Experimental results

Task: give the experimental result for C (Fd-3m, diamond, indirect, natural diamond).
Answer: band gap 5.45 eV

Q: What band gap has been measured for CeOs4As12 (Im-3, polycrystal, filled skutterudite, resistivity)?
A: 0.005 eV.

Q: What band gap has been measured for Ga0.51In0.49P (film, disordered alloy, 300 K)?
A: 1.92 eV.

Q: What band gap has been measured for AgCl?
A: 2.98 eV.

Task: give the experimental result for AgGaS2 (thermal gap, 300 K).
Answer: band gap 2.7 eV

Task: give the experimental result for BiTeBr (P-3m1).
Answer: band gap 0.54 eV

Task: give the experimental result for NaF (Fm-3m).
Answer: band gap 11.5 eV

Q: What band gap has been measured for GaAs (F-43m, zincblende, extrapolated to 0 K, electrical measurements, 0 K)?
A: 1.5 eV.

Task: give the experimental result for Al2O3 (film, ALD film on S-passivated GaAs(100), XPS O 1s loss).
Answer: band gap 6.67 eV

Q: What band gap has been measured for As2Te3 (monoclinic)?
A: 0.9 eV.

Q: What band gap has been measured for CuInSe2?
A: 1.04 eV.

Q: What band gap has been measured for Rb2Fe4Se5 (I4/m, iron-vacancy-ordered 245 phase, direct, antiferromagnetic phase, optical conductivity)?
A: 0.45 eV.

Task: give the experimental result for Mg0.33Zn0.67O (film, single-crystal film grown by laser MBE).
Answer: band gap 3.99 eV

Q: What band gap has been measured for CdS (direct, approximate)?
A: 2.4 eV.

Q: What band gap has been measured for C (Fd-3m, diamond, approximate, thermal excitation energy)?
A: 5.2 eV.

Q: What band gap has been measured for AlSb (300 K)?
A: 1.58 eV.

Task: give the experimental result for Si (cubic, 300 K).
Answer: band gap 1.13 eV

Q: What band gap has been measured for YVO4?
A: 3.8 eV.

Q: What band gap has been measured for CdSnP2 (I-42d, chalcopyrite, direct, undoped, 300 K)?
A: 1.16 eV.

Task: give the experimental result for CuGaSe2 (film, approximate value).
Answer: band gap 1.68 eV

Q: What band gap has been measured for InAs (77 K)?
A: 0.38 eV.

Q: What band gap has been measured for Si (Fd-3m, diamond, approximate value)?
A: 1.2 eV.

Task: give the experimental result for Ga0.516In0.484P (film, PL peak energy, very low ordering, grown on (111)Ga GaAs, composition from Raman, photoluminescence peak, 298 K).
Answer: band gap 1.89 eV

Q: What band gap has been measured for C (Fd-3m, film, diamond, CVD diamond film)?
A: 5.5 eV.